Reported measurements

Task: give the experimental result for Ba(CoTi)1.2Fe9.6O19 (ceramic, M-type hexaferrite, at 10 MHz, 3 wt% Bi2O3 sintering aid, 5.3% porosity).
Answer: static permittivity 15.81

Task: give the experimental result for Li2Mg3TiO6 (ceramic, microwave frequency).
Answer: static permittivity 15.2

Q: What static permittivity has been measured for Ca3CuNb2O9 (ceramic, at microwave frequency)?
A: 27.

Q: What static permittivity has been measured for GeO2 (film, plasma-grown oxide on Ge)?
A: 6.4.

Q: What static permittivity has been measured for SmAlO3 (Pnma)?
A: 19.

Q: What static permittivity has been measured for CaCO3 (component 33, at 94 GHz, 298 K)?
A: 8.31.

Q: What static permittivity has been measured for ZnS (F-43m, zincblende)?
A: 8.9.

Q: What static permittivity has been measured for Mn2P2O7 (ceramic, at microwave frequency)?
A: 7.34.

Task: give the experimental result for InSb (298 K).
Answer: static permittivity 17.9

Q: What static permittivity has been measured for NaNbO3 (orthorhombic, small-signal, along a, 298 K)?
A: 76.

Task: give the experimental result for BaZr0.25Ti0.75O3 (film, perovskite, zero bias field, polycrystalline PLD film on Pt/Ti/SiO2/Si).
Answer: static permittivity 507

Task: give the experimental result for CdS (hexagonal (6mm), unclamped, along c).
Answer: static permittivity 10.33

Q: What static permittivity has been measured for BaTiO3 (ceramic, poled, K3 along poling axis, along c, 298 K)?
A: 1872.

Q: What static permittivity has been measured for BaSnB2O6 (ceramic, commercial LTCC product)?
A: 8.5.

Task: give the experimental result for ZnO (film, c-axis oriented sputtered film).
Answer: static permittivity 10.3

Q: What static permittivity has been measured for LiNbO3 (clamped, 20-250 MHz, along c, 298 K)?
A: 28.

Q: What static permittivity has been measured for Ag3AsS3 (proustite, constant strain (clamped), in the basal plane)?
A: 20.2.

Q: What static permittivity has been measured for LiTaO3 (along a)?
A: 53.6.

Task: give the experimental result for CdTe (F-43m, zincblende, 300 K).
Answer: static permittivity 10.3

Task: give the experimental result for KClO3 (powder, at 63 MHz, powder value converted to compact solid, 291 K).
Answer: static permittivity 5.05

Task: give the experimental result for H2O (ice I, low-frequency limit, 243 K).
Answer: static permittivity 99

Task: give the experimental result for Mg3Tb4Al44O75 (ceramic, magnetoplumbite, microwave frequency, nominal composition, minor unknown phase).
Answer: static permittivity 18.3

Task: give the experimental result for Al2O3 (ceramic, 99.6% alumina, at 1 MHz).
Answer: static permittivity 9.9

Task: give the experimental result for Al2O3 (R-3c, sapphire, 10^3 to 10^9 Hz, in the basal plane, 298 K).
Answer: static permittivity 9.3

Task: give the experimental result for Al2O3.
Answer: static permittivity 9.1

Task: give the experimental result for BN (ceramic, hexagonal, hot-pressed, at 1 MHz, 753 K).
Answer: static permittivity 4.25

Task: give the experimental result for CaTiO3 (ceramic, orthorhombic, at microwave frequencies).
Answer: static permittivity 170

Task: give the experimental result for BaF2 (Fm-3m, fluorite, 298 K).
Answer: static permittivity 7.32

Task: give the experimental result for K0.475Na0.475Li0.05Nb0.95Bi0.05O3 (ceramic, perovskite, at 1 kHz, pressureless sintered ceramic).
Answer: static permittivity 1382

Task: give the experimental result for CaCO3 (calcite).
Answer: static permittivity 8.67

Task: give the experimental result for NaBrO3 (eps11, constant stress, 1 kHz, 298 K).
Answer: static permittivity 5.7

Task: give the experimental result for Ba3ZnTa2O9 (ceramic, at 12 GHz).
Answer: static permittivity 30